Researchers measured Cd (298 K) and found that its thermal conductivity is 97.149 W/(m K).